C (graphite) by measurement -> elastic constant C33 37 GPa
YNi2B2C (77 K) by measurement -> elastic constant C33 256.1 GPa
C (P63/mmc, graphite, highly oriented pyrolytic graphite (HOPG), along c) by measurement -> elastic constant C33 33 GPa
Tl (hexagonal, 298 K) by measurement -> elastic constant C33 54.9 GPa
Ni0.50Mn0.284Ga0.216 (5M martensite, pseudo-tetragonal) by measurement -> elastic constant C33 163 GPa
La3Ga5.5Ta0.5O14 (langatate) by measurement -> elastic constant C33 261.8 GPa
Ba2NaNb5O15 (orthorhombic 2mm) by measurement -> elastic constant C33 135 GPa
LiNbO3 (299 K) by measurement -> elastic constant C33 227.9 GPa
Sr4KLiNb10O30 (tetragonal, 293 K) by measurement -> elastic constant C33 194 GPa
Mg2SiO4 (olivine (forsterite)) by measurement -> elastic constant C33 249 GPa
Mg1.84Fe0.16SiO4 (olivine) by measurement -> elastic constant C33 235.1 GPa
SiC (P63mc, 4H, 300 K) by measurement -> elastic constant C33 553 GPa
Ru (hexagonal, 293 K) by measurement -> elastic constant C33 640.5 GPa
ZnO (zincite, 298 K) by measurement -> elastic constant C33 218 GPa
Cd (hexagonal, isothermal, 293 K) by measurement -> elastic constant C33 51.3 GPa
Sn (white, 300 K) by measurement -> elastic constant C33 88.4 GPa